Researchers measured C (graphene, bare graphene electrode) and found that its work function is 4.27 eV.
Researchers measured Ni (Richardson value with A = 1380 A/cm2K2) and found that its work function is 5.03 eV.
Researchers measured W ((110) face, measured with Ca atomic beam, hot surface) and found that its work function is 5.45 eV.
Researchers measured Sm2O3 (thermionic) and found that its work function is 2.8 eV.
Researchers measured Ag and found that its work function is 4.26 eV.
Researchers measured C (graphite, clean surface) and found that its work function is 4.55 eV.
Researchers measured W (average over crystal faces) and found that its work function is 4.52 eV.
When Zr is measured, the work function is 3.8 eV.
When Lu (polycrystal) is measured, the work function is 3.33 eV.
When CuGaSe2 (I-42d, chalcopyrite) is measured, the work function is 5.3 eV.
Researchers measured Zn (relatively uncertain value) and found that its work function is 4.33 eV.
When MoO3 (film, polycrystalline thin film) is measured, the work function is 6.82 eV.